Laboratory data

In the laboratory, Mn2P2O7 shows a monoclinic angle β of 102.67 °.

According to lab measurements, KMg3(Si3Al)O10(OH)2 (phlogopite) has a monoclinic angle β of 100 °.